Reported measurements

Experiments find that K3NdI6 has a melting point of 805 K.

Experiment gives ZrO2 a melting point of 2920 K.

Experiment gives V3B2 a melting point of 2200 K.

Experiment gives CdI2 (SOL-B) a melting point of 661 K.

Experiments find that MgCuZn has a melting point of 1100 K.

Experiment gives CaNa(PO3)3 (incongruent) a melting point of 1010 K.

Experiment gives PbF2 (cubic) a melting point of 1100 K.

Experiments find that HfBe13 (face-centered cubic) has a melting point of 1870 K.

Experiment gives FNO (solid) a melting point of 141 K.

Experiment gives S (Fddd, α (orthorhombic S8)) a melting point of 386 K.

Experiment gives BaTiO3 (hexagonal) a melting point of 1890 K.

Experiment gives Mo (approximate) a melting point of 2880 K.

Experiments find that Be13U (fcc) has a melting point of 2280 K.

Experiment gives K2Th(MoO4)3 (incongruent) a melting point of 1050 K.

Experiments find that RbMnF3 (perovskite) has a melting point of 1260 K.

Experiment gives SiH4 a melting point of 89 K.

Experiments find that SO2 has a melting point of 200 K.

Experiments find that Na2TiO3 (I) has a melting point of 1300 K.

Experiment gives BiSbTe3 (p-type, PbI2-doped) a melting point of 875 K.

Experiments find that Na2SO4 has a melting point of 1160 K.

Experiments find that K2CO3 has a melting point of 1170 K.

Experiment gives GeH4 (I) a melting point of 107 K.

Experiment gives ReF5 a melting point of 321 K.

Experiments find that O2 (cubic) has a melting point of 54 K.

Experiments find that TeF6 (under pressure, sublimes at 1 atm) has a melting point of 235 K.

Experiment gives B (hexagonal) a melting point of 2350 K.

Experiment gives Sb2Se3 (rhombic) a melting point of 890 K.

Experiments find that Al has a melting point of 935 K.

Experiment gives NbFe2 a melting point of 1930 K.

Experiment gives Sr a melting point of 1040 K.

Experiment gives MoOF4 a melting point of 371 K.

Experiments find that GeH4 (C, I) has a melting point of 107 K.